Reported measurements

| compound | magnetic order, lab-measured |
|---|---|
| HoAgSn (P63/mmc, CaIn2 type) | antiferromagnetic |
| PrO2 (stoichiometric, prepared under oxygen pressure above 200 atm) | antiferromagnetic |
| La0.9Ca0.1MnO3 (20 K) | ferromagnetic |
| Fe2O3 (R-3c, α, below 250 K, spins along the crystal axis) | antiferromagnetic |
| CeAuIn (Fe2P type) | antiferromagnetic |
| Fe2O3 (Pna21, ε, non-collinear) | ferrimagnetic |
| CoCO3 (canted, weak ferromagnetic moment) | antiferromagnetic |
| Sr2MnReO6 (Fm-3m) | ferrimagnetic |
| FeCo (Pm-3m, CuZn type, ordered state) | ferromagnetic |
| Cu2MnAl (Fm-3m, polycrystal, Cu2MnAl type Heusler, ribbon) | ferromagnetic |
| KMnF3 (perovskite, G-type) | antiferromagnetic |
| Dy (bulk, below 85 K; helical antiferromagnet between 85 and 178 K) | ferromagnetic |
| NiF2 (P42/mnm, rutile, with weak ferromagnetism) | antiferromagnetic |
| Ba2FeMoO6 (B-site ordered perovskite) | ferrimagnetic |
| Cr0.984Al0.016 (polycrystal, incommensurate spin-density wave) | antiferromagnetic |
| Mn1.9Cr0.1Sb0.95In0.05 (P4/nmm, Cu2Sb type, below first-order transition to ferrimagnetic state) | antiferromagnetic |
| La0.835Sr0.165MnO3 (orthorhombic) | ferromagnetic |
| Fe2TiAl | ferromagnetic |
| ErAgSe2 (polycrystal, ErAgSe2 type) | antiferromagnetic |
| CoVSb (F-43m, C1b, weak itinerant, annealed at 850 C) | ferromagnetic |
| PrSn3 | antiferromagnetic |
| Fe0.83B0.17 (amorphous) | ferromagnetic |
| UN (Fm-3m, rock-salt, type I, single-k) | antiferromagnetic |
| Mn0.98Co1.02Ge (Pnma, polycrystal, orthorhombic TiNiSi type) | ferromagnetic |